Measured properties

Task: give the experimental result for Pd (Einstein coefficient in beta hydride phase, extrapolated to zero hydrogen content and pressure, for H, 208 to 338 K).
Answer: activation energy of diffusion 27.1 kJ/mol

Q: What activation energy of diffusion has been measured for Fe (Fm-3m, austenite (fcc), for Ti)?
A: 251.2 kJ/mol.

Task: give the experimental result for Fe (polycrystal, for Fe, 1223 to 1473 K).
Answer: activation energy of diffusion 278.7 kJ/mol

Q: What activation energy of diffusion has been measured for Zr (polycrystal, α, possible grain-boundary influence, for Rb, 1033 to 1136 K)?
A: 255.4 kJ/mol.

Q: What activation energy of diffusion has been measured for SiO2 (quartz, for Li, along c)?
A: 85.7 kJ/mol.

Q: What activation energy of diffusion has been measured for Au (dilute, for Cu)?
A: 170 kJ/mol.

Q: What activation energy of diffusion has been measured for Ag (for Ag, 700 to 1200 K)?
A: 191 kJ/mol.

Q: What activation energy of diffusion has been measured for CaMg(CO3)2 (R-3, dolomite, in CO2 at 12-93.5 MPa, for C, 918 to 1058 K)?
A: 468.6 kJ/mol.